Nb3Te4 has a band gap of 0 eV. It is a metal.

LiNbO3 is a wide-gap material. Its band gap is around 4.0 eV.